According to lab measurements, (FSNO)3 (trans isomer, molecular solid) has a melting point of -12.5 °C.

In the laboratory, PbSnS3 (orthorhombic, incongruent) shows a melting point of 740 °C.

In the laboratory, Pt0.826Rh0.174 shows a melting point of 1850 °C.

In the laboratory, Na0.95K0.05MnF3 (melting point minimum of solid solution series) shows a melting point of 759 °C.

In the laboratory, Rb2O2 shows a melting point of 573 °C.

According to lab measurements, PbBi4S7 (incongruent) has a melting point of 736 °C.

In the laboratory, WC (hexagonal) shows a melting point of 2780 °C.

According to lab measurements, (NPCl2)6 has a melting point of 92.3 °C.

According to lab measurements, Ti (commercial purity) has a melting point of 1691 °C.

According to lab measurements, HBO2 (I, cubic) has a melting point of 236 °C.

In the laboratory, Li2B4O7 shows a melting point of 918 °C.

In the laboratory, N2 (β (hexagonal)) shows a melting point of -210 °C.

In the laboratory, GaP (zincblende) shows a melting point of 1450 °C.

In the laboratory, Cs2TaCl5 shows a melting point of 710 °C.

According to lab measurements, Mo2C (hexagonal) has a melting point of 2570 °C.

According to lab measurements, ReTe2 has a melting point of 935 °C.

According to lab measurements, Cr4B has a melting point of 1680 °C.

In the laboratory, CsMnCl3 shows a melting point of 585 °C.

According to lab measurements, TiF4 has a melting point of 377 °C.

According to lab measurements, HgI2 (β, orthorhombic) has a melting point of 259 °C.

In the laboratory, ScCl3 shows a melting point of 968 °C.

In the laboratory, Mo (Im-3m, bcc, approximate) shows a melting point of 2610 °C.

In the laboratory, Be2SiO4 (phenakite) shows a melting point of 1560 °C.

According to lab measurements, KI has a melting point of 685 °C.

In the laboratory, RbSCN shows a melting point of 195 °C.

According to lab measurements, WCl6 has a melting point of 280 °C.

In the laboratory, Li4Si (incongruent) shows a melting point of 635 °C.

In the laboratory, Tc (hcp) shows a melting point of 2172 °C.

According to lab measurements, KIF6 (approximate, with extensive decomposition) has a melting point of 200 °C.

According to lab measurements, WSi2 has a melting point of 2150 °C.

In the laboratory, Ag shows a melting point of 959 °C.

In the laboratory, Al2O3 (α (sapphire)) shows a melting point of 2050 °C.